Measured properties

formula, source, Néel temperature [K]
Na2Ni3(OH)2(PO4)2, experimental, 33
MnO (susceptibility maximum), experimental, 122